{"formula": "Ga5.2Mn (ω)", "source": "experimental", "unit cell": "a = 8.842 Å, b = 8.974 Å, c = 9.94 Å"}